Researchers measured Al2SiO4F2 (topaz, natural, some OH for F) and found that its birefringence is 0.01.

When AgAsS2 (at 589 nm, trechmannite) is measured, the birefringence is 0.05.

Researchers measured SrSO4 (at 589 nm, celestine, gamma minus alpha) and found that its birefringence is 0.009.

When Ca2SiO3(OH)2 (at 589 nm, hillebrandite) is measured, the birefringence is 0.007.

When MnZn2SiO4(OH)2 (at 589 nm, hodgkinsonite) is measured, the birefringence is 0.026.

Researchers measured K2FeSi3O8 (at 589 nm, approximate) and found that its birefringence is 0.01.

When Al2Si2O5(OH)4 (at 589 nm, kaolin) is measured, the birefringence is 0.006.

Researchers measured Mn7Si3O12(OH)2 (at 589 nm, leucophoenicite) and found that its birefringence is 0.031.

When Al2SiO5 (at 589 nm, sillimanite) is measured, the birefringence is 0.02.

When Pb0.92La0.08(Zr0.65Ti0.35)0.98O3 (ceramic, at 632.8 nm, effective value, poled ceramic at saturation remanence, 2 um grains, 298 K) is measured, the birefringence is 0.0044.

Researchers measured SiO2 (β-quartz) and found that its birefringence is 0.007.

Researchers measured SiO2 (at 1053 nm, quartz) and found that its birefringence is 0.0087.

When SiC (moissanite, synthetic) is measured, the birefringence is 0.043.

When Zn2AsO4(OH) (at 589 nm, adamite) is measured, the birefringence is 0.049.

Researchers measured CaSO4 (anhydrite, average value for the natural mineral) and found that its birefringence is 0.044.

Researchers measured CuAl6(PO4)4(OH)8(H2O)5 (at 589 nm, turquoise) and found that its birefringence is 0.04.

Researchers measured SiO2 (at 1000 nm, quartz) and found that its birefringence is 0.0088.

When Zn2SiO4 (at 589 nm, biaxial form) is measured, the birefringence is 0.009.

Researchers measured Ca2Al2Si3O10(OH)2 (at 589 nm, prehnite) and found that its birefringence is 0.033.

When Fe2O3 (R-3c, hematite) is measured, the birefringence is 0.287.

Researchers measured ZnO (at 589 nm, zincite) and found that its birefringence is 0.016.

Researchers measured Zn2Fe(PO4)2(H2O)4 (at 589 nm, phosphophyllite) and found that its birefringence is 0.021.

When KAlSi3O8 (sanidine) is measured, the birefringence is 0.008.

Researchers measured KAlSi3O8 (P-1, at 589 nm, microcline) and found that its birefringence is 0.006.

Researchers measured Na2B4O7(H2O)5 (at 589 nm, tincalconite) and found that its birefringence is 0.013.

When Al2Si4O10(OH)2 (pyrophyllite, approximate value) is measured, the birefringence is 0.05.

Researchers measured SiO2 (at 3508 nm, quartz) and found that its birefringence is 0.00642.

When Ca2MgSi2O7 (at 589 nm, akermanite) is measured, the birefringence is 0.007.

Researchers measured Be3Al2Si6O18 (P6/mcc, at 589 nm, beryl, natural emerald, Cr-bearing variety) and found that its birefringence is 0.008.

When SnO2 (P42/mnm, at 589 nm, cassiterite) is measured, the birefringence is 0.1.

When LiB3O5 (Pna21, at 1064 nm) is measured, the birefringence is 0.04.

When NaAlSi3O8 (at 589 nm, albite, maximum birefringence) is measured, the birefringence is 0.008.